Experimental results

Q: What optical gap has been measured for ZnO (P63mc, film, wurtzite, sol-gel, solution 2, preheated 250 C, annealed 500 C, optical transmittance)?
A: 3.27 eV.